{"formula": "Mg2Sn (300 K)", "source": "lab-measured", "elastic constant C11 [GPa]": 82.4}
{"formula": "Ti (P63/mmc, hcp)", "source": "lab-measured", "elastic constant C11 [GPa]": 162}